Zn (hexagonal, along c, 273 K) by measurement -> resistivity 5.83 μΩ cm
Pd0.775Cu0.06Si0.165 (amorphous, 298 K) by measurement -> resistivity 95 μΩ cm
Nb0.98Pd0.02 (300 K) by measurement -> resistivity 24 μΩ cm
Au (electrical conductivity) by measurement -> resistivity 2.26 μΩ cm
Tm by measurement -> resistivity 71.9 μΩ cm
Ag (Fm-3m, cubic, 300 K) by measurement -> resistivity 1.6 μΩ cm
Cs (bcc) by measurement -> resistivity 18.9 μΩ cm
Al (film, approximate, typical thin film) by measurement -> resistivity 4 μΩ cm
Cu0.903Zn0.097 (90 wt% Cu, 400 K) by measurement -> resistivity 4.63 μΩ cm
Fe0.856Ni0.144 (293 K) by measurement -> resistivity 29.2 μΩ cm
Pt (99.9% pure, annealed, residual resistivity ratio 34, 300 K) by measurement -> resistivity 11.3 μΩ cm
Mg (polycrystal, 477 K) by measurement -> resistivity 7.45 μΩ cm
Al65Cu20Ru15 (icosahedral quasicrystal, electrical conductivity, 300 K) by measurement -> resistivity 6490 μΩ cm
Zr by measurement -> resistivity 42.11 μΩ cm
Au (773 K) by measurement -> resistivity 6.62 μΩ cm
C (graphite, along c, 298 K) by measurement -> resistivity 6000 μΩ cm
Al (ideally pure, 80 K) by measurement -> resistivity 0.25 μΩ cm
YSi2 (298 K) by measurement -> resistivity 69 μΩ cm
W (conductivity, 293 K) by measurement -> resistivity 6.25 μΩ cm
Al (cast, 293 K) by measurement -> resistivity 2.6 μΩ cm
Er (along c, 298 K) by measurement -> resistivity 60.3 μΩ cm
Pd (293 K) by measurement -> resistivity 10.3 μΩ cm
Al (wire, 293 K) by measurement -> resistivity 2.828 μΩ cm
Pt (annealed at 1000 C, 1073 K) by measurement -> resistivity 37.5 μΩ cm
Ho (P63/mmc, α, hcp (A3), in the basal plane, 298 K) by measurement -> resistivity 101.5 μΩ cm
Ta (293 K) by measurement -> resistivity 13.1 μΩ cm
YBa2Cu3O7 (dc conductivity extrapolated from optical conductivity, along c, 300 K) by measurement -> resistivity 15400 μΩ cm
Re (polycrystal, 273.2 K) by measurement -> resistivity 17.2 μΩ cm
V2AlC (300 K) by measurement -> resistivity 25 μΩ cm
Fe (pure, annealed) by measurement -> resistivity 9.7 μΩ cm
Mg (P63/mmc, polycrystal, hcp, 295 K) by measurement -> resistivity 4.3 μΩ cm
Zn (473 K) by measurement -> resistivity 11 μΩ cm